Measured properties

formula, source, hole mobility [cm²/(V s)]
GaN, experimental, 10